Values from experiment

Task: give the experimental result for AlN (P63mc, wurtzite, 300 K).
Answer: zone-centre LO phonon 113 meV

Q: What zone-centre LO phonon has been measured for Ga0.27In0.73P0.40As0.60 (F-43m, zincblende, LO2 mode of alloy)?
A: 32 meV.

Q: What zone-centre LO phonon has been measured for Ga0.7In0.3As (film, InAs-like mode, 300 K)?
A: 28.7 meV.

Task: give the experimental result for Ga0.40In0.60P0.15As0.85 (F-43m, zincblende, LO2, lower of two LO modes).
Answer: zone-centre LO phonon 33 meV

Task: give the experimental result for AgBr (1.8 K).
Answer: zone-centre LO phonon 17.2 meV

Task: give the experimental result for AlAs (298 K).
Answer: zone-centre LO phonon 50 meV

Q: What zone-centre LO phonon has been measured for InAs (film, 300 K)?
A: 29.5 meV.

Task: give the experimental result for PbS (4.2 K).
Answer: zone-centre LO phonon 26.3 meV

Q: What zone-centre LO phonon has been measured for GaN (low temperature, replica spacing)?
A: 92 meV.